Values from experiment

## Fe62Co19Ga19 (film, on glass, (110) textured)
Lab-measured results
saturation magnetostriction: 70 10⁻⁶

## Ni (Fm-3m, fcc, along [100], 298 K)
Lab-measured results
saturation magnetostriction: -46 10⁻⁶

## Fe0.789Cr0.211 (along [111], 293 K)
Lab-measured results
saturation magnetostriction: -3 10⁻⁶

## Fe (bcc, along [111], 293 K)
Lab-measured results
saturation magnetostriction: -20 10⁻⁶

## Mn0.6Zn0.1Fe2.1O4 (Fd-3m, spinel, along [111])
Lab-measured results
saturation magnetostriction: 14 10⁻⁶

## Co (P63/mmc, hcp)
Lab-measured results
saturation magnetostriction: -50 10⁻⁶

## Ni71.3Co0.4Cu28.1 (polycrystal, 90 K)
Lab-measured results
saturation magnetostriction: -13.5 10⁻⁶

## Fe2.69Ti0.31O4 (along [111], 290 K)
Lab-measured results
saturation magnetostriction: 104 10⁻⁶